Experimental results

Experiments find that PrRhSn (Fe2P type, for Pr) has an effective paramagnetic moment of 3.62 μB.

Experiments find that Ni0.1Zn0.9Al2O4 (Fd-3m, spinel, quenched from 1473 K, for Ni) has an effective paramagnetic moment of 3.36 μB.